{"formula": "Si (deep donor, for interstitial-carbon-interstitial-oxygen pair)", "source": "experimental", "defect level above the valence band [eV]": 0.38}
{"formula": "Ge (for B)", "source": "experimental", "defect level above the valence band [eV]": 0.01}